Laboratory data

[experimental] Na2SO4 (powder, orthorhombic, PDF card 24-1132): unit cell = a = 6.97 Å, b = 8.95 Å, c = 5.61 Å
[experimental] Sr4NaLiNb10O30 (orthorhombic, orthorhombic superstructure cell, 298 K): unit cell = a = 34.8 Å, b = 17.4 Å, c = 7.76 Å
[experimental] AlBr3 (AlBr3 type, monoclinic): unit cell = c = 10.2 Å
[experimental] MgFe2O4 (Fd-3m, ceramic, spinel, slowly cooled from 1200 C): unit cell = a = 8.36 Å
[experimental] Ca4(Si2O7)F1.5(OH)0.5 (cuspidine): unit cell = a = 7.51 Å, b = 10.52 Å, c = 10.91 Å
[experimental] GdPdIn (P-62m, Fe2P type): unit cell = a = 7.65 Å, c = 3.89 Å
[experimental] Pa (I4/mmm, 298 K): unit cell = a = 3.93 Å, c = 3.24 Å
[experimental] BaTiO3 (tetragonal perovskite): unit cell = a = 3.99 Å, c = 4.03 Å
[experimental] Xe (Fm-3m, fcc, 58 K): unit cell = a = 6.2 Å
[experimental] Ta5Si3 (high-temperature tetragonal): unit cell = a = 9.88 Å, c = 5.06 Å
[experimental] Bi2Pb0.3Sr2Ca2Cu2.6Co0.4O10.0932 (ceramic, Bi-2223, orthorhombic, nominal composition, sample 69% Bi-2223 with Bi-2212, sintered at 820 C): unit cell = a = 5.4 Å, b = 5.35 Å, c = 36.85 Å
[experimental] Pb3Bi2S6 (xilingolite, monoclinic, natural mineral): unit cell = b = 4.08 Å